{"formula": "Pu (polycrystal, α, residual resistivity subtracted, 200 K)", "source": "experimental", "resistivity [μΩ cm]": 148}
{"formula": "Fe (polycrystal, 99.95% purified iron sheet)", "source": "experimental", "resistivity [μΩ cm]": 10}
{"formula": "Pt (annealed, high-purity grade, 1773 K)", "source": "experimental", "resistivity [μΩ cm]": 55.38}
{"formula": "CrB", "source": "experimental", "resistivity [μΩ cm]": 33}
{"formula": "Au0.558Pd0.442 (70 wt% Au, 273 K)", "source": "experimental", "resistivity [μΩ cm]": 18.23}
{"formula": "U (polycrystal, 573.2 K)", "source": "experimental", "resistivity [μΩ cm]": 47}
{"formula": "Pb (given as conductivity, 273 K)", "source": "experimental", "resistivity [μΩ cm]": 19.8}
{"formula": "Ag0.297Pd0.703 (30 wt% Ag, 100 K)", "source": "experimental", "resistivity [μΩ cm]": 37.1}
{"formula": "Ca (fcc, 293 K)", "source": "experimental", "resistivity [μΩ cm]": 3.4}
{"formula": "Pd (99.9% purity)", "source": "experimental", "resistivity [μΩ cm]": 10.7}
{"formula": "Ag0.98Mn0.02 (approximate, 77 K)", "source": "experimental", "resistivity [μΩ cm]": 4.6}
{"formula": "Na (residual resistivity subtracted, 295 K)", "source": "experimental", "resistivity [μΩ cm]": 4.75}
{"formula": "MoSi2 (silicide on bulk Si)", "source": "experimental", "resistivity [μΩ cm]": 21}
{"formula": "TiC (fcc)", "source": "experimental", "resistivity [μΩ cm]": 68}
{"formula": "Nb2AsC (300 K)", "source": "experimental", "resistivity [μΩ cm]": 130}
{"formula": "Po (α, 298 K)", "source": "experimental", "resistivity [μΩ cm]": 42}